Values from experiment

By experiment, one obtains for NaH2PO4H2O (Pnma, at 589 nm, orthorhombic, greatest principal value) a refractive index of 1.4873.

By experiment, one obtains for PbMoO4 (at 633 nm, scheelite type) a refractive index of 2.38.

By experiment, one obtains for ZnS (at 1030 nm, cubic) a refractive index of 2.29.

Measurements on CaSO4 (at 656 nm, anhydrite, greatest principal value) yield a refractive index of 1.6106.

By experiment, one obtains for SiO2 (at 4000 nm, α-quartz, along c, 298 K) a refractive index of 1.473.

Measurements on Pb6As2O7Cl4 (at 589 nm, ecdemite, in the basal plane) yield a refractive index of 2.32.

By experiment, one obtains for Be2SiO4 (at 589 nm, phenakite, mean of highest and lowest indices) a refractive index of 1.66.

Measurements on NaAlSi2O6 (C2/c, at 589 nm, jadeite, natural mineral with minor Ca, Mg, Fe, least principal value) yield a refractive index of 1.64.

Measurements on Cs3Cu2Sr(CNS)7 (at 589 nm, along c) yield a refractive index of 1.6982.

Measurements on K2Pd(CN)4(H2O)3 (greatest principal value) yield a refractive index of 1.576.

By experiment, one obtains for MgNa2(SO4)2(H2O)4 (astrakanite, greatest principal value) a refractive index of 1.489.

Measurements on NaLaSiO4 (at 589 nm, middle principal value) yield a refractive index of 1.867.

By experiment, one obtains for HoOF (at 589 nm) a refractive index of 1.785.

By experiment, one obtains for CdGaF5(H2O)7 (at 589 nm) a refractive index of 1.45.

Measurements on NaAlSiO4 (at 589 nm, low nepheline, hexagonal, greatest principal value) yield a refractive index of 1.537.

Measurements on GaN (hexagonal, at the band-gap photon energy) yield a refractive index of 2.67.

Measurements on CsBr (film, near-infrared) yield a refractive index of 1.667.

Measurements on H2O (at 2600 nm, ice, 180 K) yield a refractive index of 1.16.

By experiment, one obtains for CaMg0.247Fe0.706Mn0.046(CO3)2 (at 589 nm, ankerite, along c) a refractive index of 1.536.

By experiment, one obtains for Ca(UO2)2(VO4)2(H2O)4 (at 589 nm, greatest principal value) a refractive index of 1.895.

Measurements on KH2PO4 (at 1000 nm, in the basal plane) yield a refractive index of 1.51.

By experiment, one obtains for Ca3Al2(SiO4)3 (at 589 nm, grossular) a refractive index of 1.735.

Measurements on BaB2O4 (at 532 nm, β, along c) yield a refractive index of 1.556.

Measurements on NH4NO3 (at 589 nm, ammonia-niter, greatest principal value) yield a refractive index of 1.637.